Measured properties

Researchers measured Hg0.7Cd0.3Te (77 K) and found that its static permittivity is 16.